Laboratory data

In the laboratory, CdTe (Cd pressure 1e5 Pa, for Au, 1073 K) shows a solid solubility of 3e+18 per cm³.
According to lab measurements, SiC (crystal growth, nitrogen pressure 35 atm, for N, 2723 K) has a solid solubility of 2.6e+20 per cm³.
According to lab measurements, GaAs (melt-grown, for Se) has a solid solubility of 2e+18 per cm³.
In the laboratory, SiC (film, (0001) face, epitaxial growth on (0001) face, for B, 2073 K) shows a solid solubility of 2e+19 per cm³.